Laboratory data

In the laboratory, AgSnInS4 (Fd-3m, spinel) shows a unit cell of a = 10.74 Å.